composition, source, size of the conduction band offset [meV]
"InP (superlattice, with Ga0.47In0.53As, InP's edge is higher)", measured, 250